[measured] Ba0.7Sr0.3TiO3 (10 kHz, zero bias after field cycle, ferroelectric phase, 293 K): static permittivity = 3856
[measured] Y2BaCu0.25Zn0.75O5 (ceramic, microwave frequency): static permittivity = 15.2
[measured] Ba2NaNb5O15 (constant strain, along b): static permittivity = 227
[measured] LiGaO2 (unclamped, along c, 298 K): static permittivity = 9.5
[measured] ZnS (F-43m, sphalerite, mineral): static permittivity = 8.3
[measured] AlN (film, clamped, eps33, sputtered): static permittivity = 10.5
[measured] Bi2Fe4O9 (made by combustion synthesis): static permittivity = 10
[measured] BeO (ceramic, at 48-62 Hz, dense technical ceramic, grade C 810): static permittivity = 7
[measured] SiO2 (amorphous, film, approximate, gate oxide): static permittivity = 3.7
[measured] K0.16Na0.84NbO3 (film, eps33, at 10 or 100 kHz): static permittivity = 320
[measured] Ba3MgTa2O9 (ceramic, at microwave frequencies, sintered 1640 C 20 h): static permittivity = 24
[measured] SiO2 (quartz, unclamped, along c): static permittivity = 4.64
[measured] Si (lightly doped): static permittivity = 12
[measured] CuInSe2 (I-42d, chalcopyrite, low frequency): static permittivity = 13.6
[measured] Sm2O3 (film, sputtered on Si(100), annealed at 700 C): static permittivity = 14.3
[measured] AgBr (at 30 MHz, compact solid): static permittivity = 12.2